{"formula": "Cu", "source": "experimental", "Debye temperature [K]": 325}
{"formula": "Ti (resistivity)", "source": "experimental", "Debye temperature [K]": 342}
{"formula": "Zn (elastic)", "source": "experimental", "Debye temperature [K]": 305}
{"formula": "Hg2Cl2 (tetragonal, from Hill average velocities, elastic, 298 K)", "source": "experimental", "Debye temperature [K]": 108.8}
{"formula": "Ge (Debye fit where heat capacity is half the Dulong-Petit value, calorimetric)", "source": "experimental", "Debye temperature [K]": 360}
{"formula": "NH4Br (Pm-3m, CsCl type, diffraction, 298 K)", "source": "experimental", "Debye temperature [K]": 164}
{"formula": "Fe2SiO4 (γ, elastic, 298 K)", "source": "experimental", "Debye temperature [K]": 609}
{"formula": "Na (Debye fit to heat capacity data, calorimetric)", "source": "experimental", "Debye temperature [K]": 150}
{"formula": "TaS2 (1T, quenched with excess S; from T^3 term, counting one atom per mole, calorimetric)", "source": "experimental", "Debye temperature [K]": 165}
{"formula": "Mn2SiO4 (derived from measured elastic moduli at T, elastic, 700 K)", "source": "experimental", "Debye temperature [K]": 515}
{"formula": "Be", "source": "experimental", "Debye temperature [K]": 1050}
{"formula": "As (from measurements near half the Debye temperature)", "source": "experimental", "Debye temperature [K]": 275}
{"formula": "KCl (sylvine, best fit of Debye curve to heat capacity over the range, calorimetric, 23 to 550 K)", "source": "experimental", "Debye temperature [K]": 230}
{"formula": "H2 (para-hydrogen, from heat capacity near T = half theta, calorimetric)", "source": "experimental", "Debye temperature [K]": 115}
{"formula": "Th (fcc)", "source": "experimental", "Debye temperature [K]": 170}
{"formula": "SrCu2O3 (approximate value, calorimetric)", "source": "experimental", "Debye temperature [K]": 400}
{"formula": "Li (resistivity)", "source": "experimental", "Debye temperature [K]": 376}
{"formula": "Zn (P63/mmc, hcp)", "source": "experimental", "Debye temperature [K]": 234}
{"formula": "H2 (solid, ortho-hydrogen, from data near half the Debye temperature, calorimetric)", "source": "experimental", "Debye temperature [K]": 105}
{"formula": "NaCl (calorimetric)", "source": "experimental", "Debye temperature [K]": 300}
{"formula": "BaFe2Se3 (powder, from Debye-model fit to temperature dependence of 57Fe centre shift)", "source": "experimental", "Debye temperature [K]": 435}
{"formula": "Ni (calorimetric)", "source": "experimental", "Debye temperature [K]": 413}
{"formula": "C (Fd-3m, diamond, calorimetric, 300 K)", "source": "experimental", "Debye temperature [K]": 1861}
{"formula": "C (diamond, 0 K)", "source": "experimental", "Debye temperature [K]": 2240}
{"formula": "Pt (fcc)", "source": "experimental", "Debye temperature [K]": 240}
{"formula": "Cs (Im-3m, bcc, low-temperature limit, calorimetric)", "source": "experimental", "Debye temperature [K]": 40}
{"formula": "NiH", "source": "experimental", "Debye temperature [K]": 366}
{"formula": "Fe (high-temperature value, from lattice heat capacity)", "source": "experimental", "Debye temperature [K]": 418}
{"formula": "Ba8Rh2.74Si42.61 (type-I clathrate, calorimetric)", "source": "experimental", "Debye temperature [K]": 398}
{"formula": "Al2O3 (R-3c, corundum)", "source": "experimental", "Debye temperature [K]": 1030}
{"formula": "Sr8Ga16Si25Ge5 (type-I clathrate, calorimetric)", "source": "experimental", "Debye temperature [K]": 355}
{"formula": "Ag (fcc)", "source": "experimental", "Debye temperature [K]": 215}